{"formula": "Pb (polycrystal, chemical lead, 298 K)", "source": "experimental", "Poisson's ratio": 0.44}
{"formula": "Sc", "source": "experimental", "Poisson's ratio": 0.28}
{"formula": "SiC (F-43m, polycrystal, 3C, CVD, commercial PureSiC grade, 298 K)", "source": "experimental", "Poisson's ratio": 0.21}
{"formula": "CeIrIn5 (nu_aa, stress along a, strain in plane, derived from measured elastic moduli, along a, 295 K)", "source": "experimental", "Poisson's ratio": 0.16}
{"formula": "SiO2 (amorphous, fused silica, Corning 7940)", "source": "experimental", "Poisson's ratio": 0.17}
{"formula": "TiB2 (ceramic)", "source": "experimental", "Poisson's ratio": 0.09}
{"formula": "Ni (293 K)", "source": "experimental", "Poisson's ratio": 0.31}
{"formula": "GaP", "source": "experimental", "Poisson's ratio": 0.31}
{"formula": "Be (polycrystal, hcp, hot-pressed, 293 K)", "source": "experimental", "Poisson's ratio": 0.024}
{"formula": "CrSi2", "source": "experimental", "Poisson's ratio": 0.18}
{"formula": "KBr0.22I0.78 (Fm-3m, rock salt, Hill average of single-crystal constants, 300 K)", "source": "experimental", "Poisson's ratio": 0.282}
{"formula": "SiO2 (amorphous, film, thermally grown oxide)", "source": "experimental", "Poisson's ratio": 0.2}
{"formula": "HfB2", "source": "experimental", "Poisson's ratio": 0.118}
{"formula": "BaTiO3 (poled, hydrothermally synthesized)", "source": "experimental", "Poisson's ratio": 0.38}
{"formula": "NaBrO3 (cubic, Hill average of single-crystal constants, adiabatic, 300 K)", "source": "experimental", "Poisson's ratio": 0.263}
{"formula": "Al (polycrystal, worked, 0.5% Fe and 0.4% Cu impurity, 291 K)", "source": "experimental", "Poisson's ratio": 0.339}
{"formula": "SiC (ceramic, sintered with additives)", "source": "experimental", "Poisson's ratio": 0.14}
{"formula": "ZnO (P63mc, wurtzite, Voigt average from measured single-crystal stiffnesses)", "source": "experimental", "Poisson's ratio": 0.353}
{"formula": "Er (P63/mmc, hcp)", "source": "experimental", "Poisson's ratio": 0.238}
{"formula": "FeNiCoMn (polycrystal)", "source": "experimental", "Poisson's ratio": 0.22}
{"formula": "YbB6 (single-crystal value, equals c12/(c11+c12), along [100], 200 K)", "source": "experimental", "Poisson's ratio": 0.195}
{"formula": "Al2O3 (ceramic, 99.5% purity, 296 K)", "source": "experimental", "Poisson's ratio": 0.27}
{"formula": "CaF2 (Fm-3m, fluorite)", "source": "experimental", "Poisson's ratio": 0.28}
{"formula": "SrO (Hill average of single-crystal elastic constants, 300 K)", "source": "experimental", "Poisson's ratio": 0.212}